Measured properties

CrAs (Pnma, MnP type, first-order transition, on cooling) | measured | Néel temperature 265 K
Dy (helical to paramagnetic transition) | measured | Néel temperature 176 K
Ba0.5Sr1.5Zn2Fe12O22 | measured | Néel temperature 326 K
Gd2Ti2O7 (Fd-3m, pyrochlore, approximate; upper of two zero-field transitions, partial order) | measured | Néel temperature 0.9 K
Mn3O(SeO3)3 (upper of two successive antiferromagnetic transitions, approximate) | measured | Néel temperature 45 K
UAs0.97Se0.03 (upper limit of incommensurate phase) | measured | Néel temperature 122 K
MnSe | measured | Néel temperature 143 K
NpB2C (R-3m, polycrystal, ThB2C type) | measured | Néel temperature 73 K
CsCuCl3 | measured | Néel temperature 10.7 K
HoPdSn | measured | Néel temperature 3 K
Fe2O3 (R-3c, α, Cr2O3 type, approximate) | measured | Néel temperature 950 K
MnFe2(PO4)2(OH)2(H2O)6 (strunzite, mineral sample, some Fe3+ on Mn site) | measured | Néel temperature 50.5 K
ErMnO3 (hexagonal YMnO3 type) | measured | Néel temperature 79 K
ErSb (Fm-3m, NaCl type) | measured | Néel temperature 3.5 K
Dy2O2Bi (I4/mmm, polycrystal, ThCr2Si2 type, upper of two transitions, TN2, weak anomaly) | measured | Néel temperature 40 K
YVO3 (onset of C-type order; changes to G-type below 77 K) | measured | Néel temperature 116 K
GdAu2Si2 | measured | Néel temperature 12.5 K
YFeO3 (Pnma, orthorhombic perovskite, canted, weak ferromagnetism) | measured | Néel temperature 644 K
Cr0.99Re0.01 | measured | Néel temperature 473 K
SmTl3 | measured | Néel temperature 8.6 K
YMnO3 (film, hexagonal, antiferromagnetic phase in strain-relaxed regions, coexisting with ferromagnetic phase, film on Al2O3) | measured | Néel temperature 36 K
La2CuO4 (powder, orthorhombic distorted K2NiF4 type, powder sample used for neutron diffraction; depends on oxygen content) | measured | Néel temperature 220 K
DyNi2B2C (approximate) | measured | Néel temperature 10 K
YbSbPt (F-43m, half-Heusler, approximate, spin-density-wave type) | measured | Néel temperature 0.5 K
CoCl2(H2O)2 | measured | Néel temperature 17.2 K
Ce (β, c-layer Ce atoms, metastable phase) | measured | Néel temperature 12.5 K
La0.5Sr1.5MnO4 | measured | Néel temperature 110 K
LiCu2O2 (onset of AF1 phase, upper of two transitions) | measured | Néel temperature 24.5 K
HoFe6Ge6 | measured | Néel temperature 473 K
BaFe4O7 | measured | Néel temperature 945 K
NaCrSe2 | measured | Néel temperature 40 K
ErSi (Cmcm, CrB type) | measured | Néel temperature 10 K